[lab-measured] Si (charge transition -/0, for divacancy): defect level below the conduction band = 0.42 eV
[lab-measured] CdTe (donor, neutral to singly ionized; assignment to Cd interstitial disputed, for Cd interstitial, 298 K): defect level below the conduction band = 0.02 eV